Values from experiment

PdSi (Pnma, MnP type) by measurement -> density 7.69 g/cm³
Al2O3 (R-3c, sapphire, 298 K) by measurement -> density 3.983 g/cm³
Pd5B2 by measurement -> density 10.684 g/cm³
Nb (Im-3m, bcc, 293 K) by measurement -> density 8.6 g/cm³
S (monoclinic, 368.55 K) by measurement -> density 1.93 g/cm³
Ca3Al2(SiO4)3 (Ia-3d, grossular, specific gravity, transparent green, Cr-bearing natural gem) by measurement -> density 3.63 g/cm³
NaI(H2O)2 (P-1, directly measured density) by measurement -> density 2.48 g/cm³
Ag2Cr2O7 (P-1, triclinic) by measurement -> density 4.74 g/cm³
BN (P63mc, powder, wurtzite, X-ray density) by measurement -> density 3.49 g/cm³
SiC (moissanite, given as relative density) by measurement -> density 3.22 g/cm³
Si3N4 by measurement -> density 3.29 g/cm³
CuSe (P63/mmc, klockmannite, from lattice constants) by measurement -> density 6.12 g/cm³
La2.02Tb1.98Ge3S12 (trigonal, calculated from X-ray cell) by measurement -> density 4.685 g/cm³
Ba2ZnGe2OS6 (tetragonal, calculated from lattice parameters) by measurement -> density 3.85 g/cm³
U (α, 298 K) by measurement -> density 18.97 g/cm³
Th (fcc, 293 K) by measurement -> density 11.66 g/cm³